Experimental results

composition	Curie temperature (lab-measured) [K]
SmRu2Ge2	10
GdPd (Cmcm, CrB type)	40
LaFe10.96Co0.97Si1.07 (peak of adiabatic temperature change, 0-1 T)	290
Ni (fcc)	624